Experimental results

As measured, Nb (bcc, dilute limit, for D) is found to have a diffusion prefactor D0 of 0.00052 cm²/s.
Fe (γ, for Cr) was studied experimentally, and its diffusion prefactor D0 equals 1.1 cm²/s.
As measured, Mo0.2Ti0.8 (polycrystal, for U, 1173 to 1673 K) is found to have a diffusion prefactor D0 of 2.69 cm²/s.
As measured, Al (6.4 at% Mg, for Mg, 548 to 698 K) is found to have a diffusion prefactor D0 of 1.05 cm²/s.
As measured, Fe (Im-3m, bcc, for N) is found to have a diffusion prefactor D0 of 0.001 cm²/s.
As measured, Ni (polycrystal, for Cr, 1223 to 1473 K) is found to have a diffusion prefactor D0 of 8.51 cm²/s.
Ti (for Sn, 1223 to 1873 K) was studied experimentally, and its diffusion prefactor D0 equals 0.00038 cm²/s.
Fe (Im-3m, polycrystal, δ, for Co, 1701 to 1794 K) was studied experimentally, and its diffusion prefactor D0 equals 6.38 cm²/s.
As measured, Cd (for Au, along c, 448 to 583 K) is found to have a diffusion prefactor D0 of 1.4 cm²/s.
As measured, Ti (β, interdiffusion, 2.0 at.% Al, for Al, 1256 to 1523 K) is found to have a diffusion prefactor D0 of 1.4e-05 cm²/s.
As measured, Si (for Si) is found to have a diffusion prefactor D0 of 154 cm²/s.
TlCl (for Tl, 563 to 663 K) was studied experimentally, and its diffusion prefactor D0 equals 0.62 cm²/s.